By experiment, one obtains for Na5Al3F14 (film, chiolite, evaporated film) a refractive index of 1.35.
By experiment, one obtains for NH4H2PO4 (typical value, in the basal plane) a refractive index of 1.52.
By experiment, one obtains for SrI2 (at 435 nm, Eu-doped) a refractive index of 2.05.
Measurements on RbBr (at 589 nm, cubic, 298 K) yield a refractive index of 1.553.
Measurements on PdCl2 (at 589 nm, monoclinic (?), greatest principal value) yield a refractive index of 2.5.
Measurements on SrO (at 589 nm, cubic) yield a refractive index of 1.87.
Measurements on CaWO4 (at 430 nm) yield a refractive index of 1.92.
By experiment, one obtains for Al2O3 (at 589 nm, corundum (sapphire), least principal value, 298 K) a refractive index of 1.76.
Measurements on Al2O3 (R-3c, at 590 nm, corundum, ruby (Cr-doped), along c) yield a refractive index of 1.762.
By experiment, one obtains for K2Mn2(SO4)3 (at 450-650 nm) a refractive index of 1.62.
By experiment, one obtains for Al (at 600 nm) a refractive index of 0.95.
Measurements on MnF2 (at 6000 nm) yield a refractive index of 1.4.